Values from experiment

According to lab measurements, Tl (hcp) has a Debye temperature of 96 K.
In the laboratory, FeO (Fm-3m, cubic, Fe1-xO, elastic, 298 K) shows a Debye temperature of 494 K.
According to lab measurements, KPb2Nb5O15 (Hill average from single-crystal elastic constants, elastic, 298 K) has a Debye temperature of 360.3 K.
In the laboratory, Ba (low-temperature limit, calorimetric) shows a Debye temperature of 111 K.
According to lab measurements, K (representative value) has a Debye temperature of 99.5 K.
According to lab measurements, TlAg9Te5 (polycrystal, hot-pressed, 98% dense) has a Debye temperature of 120 K.
According to lab measurements, Pt (low-temperature value) has a Debye temperature of 240 K.
According to lab measurements, In (f.c.t., 298 K) has a Debye temperature of 129 K.